Reported measurements

formula & method & density [g/cm³] \\
\hline
LaF3 (Ce-doped) & experiment & 5.9 \\
Er (293 K) & experiment & 9.1 \\
Ag2Te (P21/c, α, monoclinic) & experiment & 8.3 \\
HCaZn2(AsO4)2(OH) (prosperite) & experiment & 4.3 \\
Na2B4O5(OH)4(H2O)8 (C2/c, borax) & experiment & 1.7 \\
Pb3SeO5 (tetragonal, directly measured density) & experiment & 8.1 \\
Sc(NO3)3(H2O)4 (monoclinic) & experiment & 1.8 \\
Ho(OH)3 & experiment & 6 \\
NaLi2PO4 (Pnma, nalipoite) & experiment & 2.6 \\
AsSe9 (amorphous) & experiment & 4.4 \\
Sn (initial density of shock-wave samples) & experiment & 7.3 \\
Cu2GeS3 (cubic, experimental, not X-ray) & experiment & 4.5 \\